Laboratory data

## Bi (polycrystal, α, as cast)
Measured results
Young's modulus: 32 GPa

## PbS (galena, isotropic mean value for mineral)
Measured results
Young's modulus: 83 GPa

## Be (commercial metal)
Measured results
Young's modulus: 290 GPa

## Al2O3 (ceramic, hot-pressed whisker-free matrix)
Measured results
Young's modulus: 395 GPa